composition, source, hole mobility [cm²/(V s)]
"Si (film, approximate, p-type 0.1 ohm cm, 15 um epitaxial film on spinel, Hall)", measured, 300